- NdFeO3 (orthorhombic perovskite): magnetic order (experimental) antiferromagnetic
- Mn1.85Co0.15Sb (below first-order ferrimagnetic to antiferromagnetic transition near 117 K): magnetic order (experimental) antiferromagnetic
- Pd2F6 (cation-ordered ReO3 type): magnetic order (experimental) ferromagnetic
- Pt2Mn2O (Pm-3m, Fe4N type): magnetic order (experimental) ferromagnetic
- BiFeO3 (R3c, rhombohedrally distorted perovskite, G-type with long-range cycloidal modulation): magnetic order (experimental) antiferromagnetic
- Nd2CoMnO6: magnetic order (experimental) ferromagnetic
- BiFeO3 (rhombohedrally distorted perovskite, weak ferromagnetism from spin canting): magnetic order (experimental) antiferromagnetic
- Cu2MnGa: magnetic order (experimental) ferromagnetic
- FeCr2O4 (chromite): magnetic order (experimental) ferrimagnetic
- Sc2FeRu2Rh3B2: magnetic order (experimental) ferromagnetic
- LuFe2O4: magnetic order (experimental) ferrimagnetic
- La0.8Sr0.2MnO3 (film, perovskite, PLD films on Si and LaAlO3, 10 K): magnetic order (experimental) ferromagnetic
- GdCu6Al6 (I4/mmm, ThMn12 type): magnetic order (experimental) antiferromagnetic
- PuC: magnetic order (experimental) antiferromagnetic
- Na2Fe2F7 (weberite-derived): magnetic order (experimental) ferrimagnetic
- Cr2S3 (trigonal, 4.2 K): magnetic order (experimental) antiferromagnetic
- Lu2V2O7 (Fd-3m, pyrochlore): magnetic order (experimental) ferromagnetic
- GdMo6S8 (Chevrel phase): magnetic order (experimental) antiferromagnetic
- NdFe3(BO3)4 (R32, easy-plane, k = (0,0,3/2)): magnetic order (experimental) antiferromagnetic
- UPt3 (weak, coexists with superconductivity): magnetic order (experimental) antiferromagnetic
- CuCr2Te4 (Fd-3m, spinel): magnetic order (experimental) ferromagnetic
- Fe2SiO4: magnetic order (experimental) antiferromagnetic
- Mn0.825Cu0.175 (γ (tetragonal, fct)): magnetic order (experimental) antiferromagnetic
- Rb2AgF4 (layered perovskite): magnetic order (experimental) ferromagnetic
- PrNi2As2 (LT): magnetic order (experimental) antiferromagnetic
- Gd (crystalline): magnetic order (experimental) ferromagnetic
- Ni (film, epitaxial film 1-5 atomic layers thick on Ag(100), spins in plane): magnetic order (experimental) ferromagnetic
- CaFe2As2 (spin density wave, orthorhombic low-temperature phase): magnetic order (experimental) antiferromagnetic
- CrGeTe3 (two-dimensional layer): magnetic order (experimental) ferromagnetic
- HoPO4: magnetic order (experimental) antiferromagnetic
- Mn(ReO4)2: magnetic order (experimental) antiferromagnetic
- Er3Ga5O12 (garnet): magnetic order (experimental) antiferromagnetic